- Cu2S (chalcocite, 298 K): formation enthalpy (experimental) -80 kJ/mol
- Ir2S3 (second-law value, from rhombic sulfur, 298.15 K): formation enthalpy (experimental) -207 kJ/mol